Researchers measured Y3Fe4.3Al0.7O12 (polycrystal, 298 K) and found that its linear thermal expansion coefficient is 8.1 10⁻⁶/K.
When Pb5(PO4)3Cl (β, monoclinic apatite, along c, 1123 to 1173 K) is measured, the linear thermal expansion coefficient is 50.6 10⁻⁶/K.
Researchers measured CaMg(CO3)2 (R-3, dolomite, along c, 297 to 973 K) and found that its linear thermal expansion coefficient is 25.8 10⁻⁶/K.
Researchers measured Cu2GeSe3 (300 K) and found that its linear thermal expansion coefficient is 8.4 10⁻⁶/K.
Researchers measured Zn (polycrystal, textured rolled sheet, along sheet normal, 303 to 323 K) and found that its linear thermal expansion coefficient is 36.7 10⁻⁶/K.
Researchers measured Zr (commercial purity, 298 K) and found that its linear thermal expansion coefficient is 5.22 10⁻⁶/K.
When Al (900 K) is measured, the linear thermal expansion coefficient is 37.8 10⁻⁶/K.
Researchers measured CsF (Fm-3m, rock-salt, 7 K) and found that its linear thermal expansion coefficient is 0.042 10⁻⁶/K.
Researchers measured Al2O3 (R-3c, sapphire (α), 313 to 673 K) and found that its linear thermal expansion coefficient is 7 10⁻⁶/K.
When Rh (Fm-3m, fcc (A1), 273 to 373 K) is measured, the linear thermal expansion coefficient is 8.5 10⁻⁶/K.
When GdVO4 (I41/amd, zircon, along c, 298 to 873 K) is measured, the linear thermal expansion coefficient is 9.97 10⁻⁶/K.
When Be (223 to 373 K) is measured, the linear thermal expansion coefficient is 11.4 10⁻⁶/K.